{"formula": "Nd13.5Fe44.5B42 (relative to α-Fe, for Fe, 4.2 K)", "source": "lab-measured", "isomer shift [mm/s]": 0.137}
{"formula": "Li2Sn5 (relative to BaSnO3, 8i site, for Sn, 298 K)", "source": "lab-measured", "isomer shift [mm/s]": 2.49}
{"formula": "SnS2 (relative to α-Sn, for Sn)", "source": "lab-measured", "isomer shift [mm/s]": -0.8}
{"formula": "Mg0.914Fe0.076Al1.999O4 (Fd-3m, spinel, vs room-temperature alpha-iron; Fe2+, larger-splitting doublet; quenched from 1000 C, for Fe, 240 K)", "source": "lab-measured", "isomer shift [mm/s]": 0.99}
{"formula": "NpAl2 (237Np, against NpO2(UO2) source, for Np, 78 K)", "source": "lab-measured", "isomer shift [mm/s]": 5.6}
{"formula": "Eu (against Eu3+ in samarium oxide, Eu-151 21.6 keV, for Eu)", "source": "lab-measured", "isomer shift [mm/s]": -8.3}
{"formula": "Cu3(Fe(CN)6)2 (relative to sodium nitroprusside, for Fe, 298 K)", "source": "lab-measured", "isomer shift [mm/s]": 0.1}
{"formula": "Fe2O3 (R-3c, powder, hematite, relative to alpha-Fe at room temperature; in milled and annealed mixture, for Fe, 298 K)", "source": "lab-measured", "isomer shift [mm/s]": 0.37}
{"formula": "Fe7S8 (monoclinic pyrrhotite, six-peak spectrum 1, relative to metallic iron, for Fe, 77 K)", "source": "lab-measured", "isomer shift [mm/s]": 0.81}
{"formula": "SnO(H2O)0.4 (against SnO2, for Sn, 77 K)", "source": "lab-measured", "isomer shift [mm/s]": 2.85}
{"formula": "Fe3O4 (magnetite, relative to metallic iron; sextet with 495 kG field; mineral in coal, for Fe, 298 K)", "source": "lab-measured", "isomer shift [mm/s]": 0.31}
{"formula": "Ru(NH3)5(NO)Cl3(H2O) (relative to Ru metal, for Ru)", "source": "lab-measured", "isomer shift [mm/s]": -0.16}
{"formula": "LiFeCo3TeO8 (spinel, relative to 125Sb in Cu, for Te, 240 K)", "source": "lab-measured", "isomer shift [mm/s]": -1.25}
{"formula": "EuCd11 (relative to EuF3/SmF3, 151Eu 21.6 keV, for Eu)", "source": "lab-measured", "isomer shift [mm/s]": -12.2}
{"formula": "TiFe2 (P63/mmc, MgZn2 type, relative to α-Fe; 2a and 6h sites, paramagnetic, for Fe, 298 K)", "source": "lab-measured", "isomer shift [mm/s]": -0.286}
{"formula": "(NH4)2FeCl5(H2O) (against metallic iron, for Fe, 298 K)", "source": "lab-measured", "isomer shift [mm/s]": 0.51}
{"formula": "EuCl3 (against Eu2O3, for Eu, 298 K)", "source": "lab-measured", "isomer shift [mm/s]": -0.29}
{"formula": "SrFeO2.86 (relative to metallic iron, Fe3+ site, for Fe, 298 K)", "source": "lab-measured", "isomer shift [mm/s]": 0.485}
{"formula": "CaFeSi2O6 (hedenbergite, Fe2+ at M1 site, relative to metallic iron, for Fe, 298 K)", "source": "lab-measured", "isomer shift [mm/s]": 1.19}
{"formula": "LiSn (relative to BaSnO3, 1a site, for Sn, 298 K)", "source": "lab-measured", "isomer shift [mm/s]": 2.38}
{"formula": "AuBr (relative to 197Pt/Pt source, liquid helium temperature, for Au)", "source": "lab-measured", "isomer shift [mm/s]": -1.4}
{"formula": "Pt (dilute Au impurity in host (197Pt-doped), relative to Au metal, for Au, 4.2 K)", "source": "lab-measured", "isomer shift [mm/s]": 1.2}
{"formula": "YSr2Cu2.9Fe0.1O7 (relative to alpha-Fe; doublet II, square-pyramidal Cu(2) site; oxygen content nominal, for Fe, 298 K)", "source": "lab-measured", "isomer shift [mm/s]": -0.003}
{"formula": "Fe2O3 (hematite, relative to alpha-Fe; hematite component in soil, 2Cxg horizon min, for Fe, 298 K)", "source": "lab-measured", "isomer shift [mm/s]": 0.36}